Reported measurements

According to lab measurements, Th (effective bulk value, high-energy LEED limit, diffraction) has a Debye temperature of 143 K. In the laboratory, Sn (fit to specific heat near half the Debye temperature, calorimetric) shows a Debye temperature of 160 K. In the laboratory, Ag (fitted to electrical resistivity, resistivity) shows a Debye temperature of 220 K. According to lab measurements, Co (from heat capacity near half the Debye temperature, calorimetric) has a Debye temperature of 440 K. According to lab measurements, Sn (Fd-3m, grey tin, diamond type, high-temperature value, at T near Debye temperature, calorimetric) has a Debye temperature of 240 K. In the laboratory, NbC0.83 (calorimetric) shows a Debye temperature of 521 K. According to lab measurements, Ga has a Debye temperature of 324.7 K. In the laboratory, Au (calorimetric, 0 K) shows a Debye temperature of 165 K. In the laboratory, Tl2SnTe5 shows a Debye temperature of 160 K. In the laboratory, Na24Si136 (type-II clathrate, calorimetric) shows a Debye temperature of 575 K. According to lab measurements, AlN (P63mc, wurtzite, calorimetric, 298 K) has a Debye temperature of 1010 K. In the laboratory, TiO2 (P42/mnm, rutile, average from high-temperature heat capacity, calorimetric, 350 to 700 K) shows a Debye temperature of 752 K. According to lab measurements, (Mg0.4Fe0.6)2SiO4 (spinel, Debye fit to Cp, 350-700 K, calorimetric) has a Debye temperature of 840 K. In the laboratory, NH4I (Fm-3m, NaCl type, elastic) shows a Debye temperature of 119 K. In the laboratory, Te (trigonal, low-temperature limit, calorimetric) shows a Debye temperature of 152 K. In the laboratory, Hf (effective value at T near half the Debye temperature, calorimetric) shows a Debye temperature of 195 K. According to lab measurements, K (from room-temperature elastic constants, elastic, 298 K) has a Debye temperature of 92 K. According to lab measurements, Fe9(PO4)O8 (from Mössbauer area, 232-850 K, diffraction) has a Debye temperature of 326 K. According to lab measurements, Ti0.5Pd0.31Fe0.19 (martensitic transformation suppressed, calorimetric) has a Debye temperature of 221 K. According to lab measurements, Cr (low-temperature limit, calorimetric) has a Debye temperature of 606 K. According to lab measurements, Ti (P63/mmc, hcp, low-temperature limit (0 K), calorimetric) has a Debye temperature of 429 K. In the laboratory, Ni (calorimetric) shows a Debye temperature of 477 K. According to lab measurements, Ag (zero-temperature value, extrapolated from 4 K, elastic) has a Debye temperature of 226.46 K. In the laboratory, CdGeAs2 (I-42d, chalcopyrite, 0 K value, calorimetric) shows a Debye temperature of 241 K.